Experimental results

CdGa2Te4 (I-4) by measurement -> unit cell a = 6.08 Å, c = 11.79 Å
TlMnCrF6 (cubic) by measurement -> unit cell a = 10.33 Å
(NH4)2BeF4 (basic subcell, true cell has doubled b, 298 K) by measurement -> unit cell b = 10.39 Å
CaHo0.5Ta0.5O3 (monoclinic perovskite) by measurement -> unit cell a = 4.03 Å, b = 4.02 Å, c = 4.03 Å
AgBiS2 (Fm-3m, NaCl type, high-temperature form, above 239 C, Ag and Bi random) by measurement -> unit cell a = 5.64 Å
NbSe2 (4H) by measurement -> unit cell a = 3.44 Å
K4SnO4 (triclinic cell) by measurement -> unit cell a = 6.48 Å, b = 6.51 Å, c = 9.7 Å
VRu (tetragonal, about 50 at.% Ru, quenched from 1200 C) by measurement -> unit cell a = 2.96 Å, c = 3.09 Å